Values from experiment

When MgO (polycrystal, at 2000 nm) is measured, the refractive index is 1.7.
Researchers measured MgF2 (film, typical average for coatings) and found that its refractive index is 1.4.
When Mn2(OH)(AsO4) (Pnnm, at 589 nm, eveite, greatest principal value) is measured, the refractive index is 1.7.
When Ca8H2(PO4)6(H2O)5 (at 589 nm, octacalcium phosphate, triclinic, least principal value) is measured, the refractive index is 1.6.
When Mn3Al2(SiO4)3 (at 589 nm, spessartite garnet, natural gem material) is measured, the refractive index is 1.8.
Researchers measured C (Fd-3m, at 20000 nm, diamond) and found that its refractive index is 2.4.
When LiNbO3 (at 1318 nm, in the basal plane) is measured, the refractive index is 2.2.
Researchers measured PbTe (film, within transparency range) and found that its refractive index is 5.1.